MgYb₂S₄ has a forbidden gap of 2.5 eV. AgMg is a metal ($E_g$ = 0 eV).